Laboratory data

By experiment, one obtains for Fe (298 K) a heat capacity of 23.8 J/(mol K). Measurements on SiC (293 K) yield a heat capacity of 30 J/(mol K). By experiment, one obtains for Al (mean over range, 273 to 373 K) a heat capacity of 24.72 J/(mol K). Measurements on Ba (300 K) yield a heat capacity of 26.1 J/(mol K). Measurements on Y (298 K) yield a heat capacity of 26.41 J/(mol K). By experiment, one obtains for Zn (mean over 0 to 100 C, 273 to 373 K) a heat capacity of 26.2 J/(mol K). Measurements on Al23N5O27 (γ, 298.15 K) yield a heat capacity of 891 J/(mol K). By experiment, one obtains for NaCN (III, 298.15 K) a heat capacity of 68.681 J/(mol K). By experiment, one obtains for EuSe (Fm-3m, cubic) a heat capacity of 51.34 J/(mol K). Measurements on SrO2 (I4/mmm, 298 K) yield a heat capacity of 69 J/(mol K). Measurements on BiBr3 (298 K) yield a heat capacity of 104.97 J/(mol K). By experiment, one obtains for GaSb (F-43m, sphalerite, 273.2 K) a heat capacity of 48.16 J/(mol K).